Values from experiment

## Fe0.75Pt0.25 (polycrystal, for Pt, 1053 to 1693 K)
Experimental results
activation energy of diffusion: 63.4 kcal/mol

## PbCl2 (for Pb)
Experimental results
activation energy of diffusion: 35.8 kcal/mol

## Ti0.903Mn0.097 (polycrystal, for Ti, 1133 to 1723 K)
Experimental results
activation energy of diffusion: 40.9 kcal/mol

## Nb0.35U0.65 (polycrystal, for Nb, 1323 to 1493 K)
Experimental results
activation energy of diffusion: 68.8 kcal/mol

## MgO (for Fe, 1323 to 1993 K)
Experimental results
activation energy of diffusion: 41.6 kcal/mol

## Fe (Fm-3m, γ, for Ni, 1203 to 1323 K)
Experimental results
activation energy of diffusion: 67 kcal/mol

## Nb (chemical diffusion, for N, 1073 to 1873 K)
Experimental results
activation energy of diffusion: 38.8 kcal/mol

## ZnS (high-temperature branch, listed at 1030 C, for Zn)
Experimental results
activation energy of diffusion: 150 kcal/mol

## Se (for S, in the basal plane, 333 to 363 K)
Experimental results
activation energy of diffusion: 29.9 kcal/mol

## Ag0.833In0.167 (for Ag, 773 to 1173 K)
Experimental results
activation energy of diffusion: 36.27 kcal/mol

## Zn (for Zn, in the basal plane, 593 to 688 K)
Experimental results
activation energy of diffusion: 23 kcal/mol

## Cu3Au (polycrystal, disordered, for Au, 823 to 1173 K)
Experimental results
activation energy of diffusion: 38.2 kcal/mol

## Ti0.85Fe0.15 (for Nb, 1173 to 1373 K)
Experimental results
activation energy of diffusion: 56 kcal/mol

## Ni0.9916Cr0.0084 (for C, 873 to 1173 K)
Experimental results
activation energy of diffusion: 34 kcal/mol

## W (for P, 2153 to 2453 K)
Experimental results
activation energy of diffusion: 121.8 kcal/mol

## TiO2 (P42/mnm, rutile, in air, for Ti, along c)
Experimental results
activation energy of diffusion: 59.9 kcal/mol